{"formula": "Na3.6K3.76Al8Si8O32(H2O)9.86 (amicite, I121 setting, cell choice 3)", "source": "experimental", "monoclinic angle β [°]": 88.315}